Experiment gives Hf (Im-3m, β, bcc, above 1743 C) a unit cell of a = 3.61 Å.
Experiments find that Sc2TiO5 has a unit cell of a = 3.843 Å, b = 10.105 Å.